Measured properties

Ag (fcc, heat of sublimation) was studied experimentally, and its cohesive energy equals 68.4 kcal/mol.
As measured, Se (heat of formation of gaseous atoms) is found to have a cohesive energy of 54 kcal/mol.
Dy was studied experimentally, and its cohesive energy equals 66.9 kcal/mol.
As measured, Sr (fcc, heat of sublimation) is found to have a cohesive energy of 39.2 kcal/mol.
V (298 K) was studied experimentally, and its cohesive energy equals 120 kcal/mol.
Ga (298 K) was studied experimentally, and its cohesive energy equals 66 kcal/mol.
As measured, Zn (P63/mmc, hcp, latent heat of sublimation) is found to have a cohesive energy of 30 kcal/mol.
As measured, Pb (Fm-3m, ccp, enthalpy of atomization, 298 K) is found to have a cohesive energy of 46.75 kcal/mol.